Values from experiment

compound	superconducting temperature (lab-measured) [K]
LaO0.89F0.11FeAs (polycrystal, nominal F content)	26.8
Tl2Ba0.6Sr1.4CaCu2O8 (onset)	72
Nb0.9967N0.0033 (nitrogen in solid solution)	9.12
K0.8Fe2Se2	30
Bi2Sr2Ca2Cu3O10 (approximate, nominal composition)	110
Cu2Mo6S6O2 (Chevrel phase)	9
Bi2Sr2CaCu2O8 (Bi2212, carrier overdoped; ideal formula)	71
Cd (film, thin film)	1.1